Experimental results

Measurements on BaI2 (298.15 K) yield a heat capacity of 18.5 cal/(mol K).

By experiment, one obtains for CaSO4 (Cmcm, anhydrite, 298 K) a heat capacity of 23.8 cal/(mol K).

Measurements on Sb2S3 (mean value over a temperature interval, 298 K) yield a heat capacity of 28.62 cal/(mol K).

Measurements on Cd (mean between 0 and 100 C, 273 to 373 K) yield a heat capacity of 6.26 cal/(mol K).

By experiment, one obtains for NH2OH(HCl) (solid, 298 K) a heat capacity of 22.2 cal/(mol K).

Measurements on Tl (P63/mmc, hcp) yield a heat capacity of 6.29 cal/(mol K).

By experiment, one obtains for Sn (grey, 298 K) a heat capacity of 5.9 cal/(mol K).

Measurements on Be (298 K) yield a heat capacity of 4.3 cal/(mol K).

By experiment, one obtains for Ba(ClO3)2(H2O)1 (mean over range, 289 to 320 K) a heat capacity of 51 cal/(mol K).

Measurements on BaCl2(H2O)2 (273 to 307 K) yield a heat capacity of 37.3 cal/(mol K).

By experiment, one obtains for C (diamond) a heat capacity of 1.4 cal/(mol K).

Measurements on Pb2SiO4 (crystalline, 298 K) yield a heat capacity of 32.78 cal/(mol K).

By experiment, one obtains for UO2F2 (298 K) a heat capacity of 24.63 cal/(mol K).

Measurements on SrBr2 (298 K) yield a heat capacity of 18.01 cal/(mol K).

Measurements on MgSiO3 (pyroxene, 300 K) yield a heat capacity of 19.62 cal/(mol K).

Measurements on PbO (red, 298 K) yield a heat capacity of 11 cal/(mol K).

By experiment, one obtains for LiAlH4 (298 K) a heat capacity of 20.65 cal/(mol K).

By experiment, one obtains for Th3N4 (293 K) a heat capacity of 37.1 cal/(mol K).

By experiment, one obtains for MnWO4 (294 K) a heat capacity of 29.4 cal/(mol K).

By experiment, one obtains for Sc (298 K) a heat capacity of 6.01 cal/(mol K).

By experiment, one obtains for MgS (298 K) a heat capacity of 10.887 cal/(mol K).

Measurements on KHSO4 (γ, 292 to 324 K) yield a heat capacity of 33.2 cal/(mol K).

By experiment, one obtains for SiC (α, hexagonal, 298 K) a heat capacity of 6.4 cal/(mol K).

Measurements on Dy (P63/mmc, hcp, 298 K) yield a heat capacity of 6.72 cal/(mol K).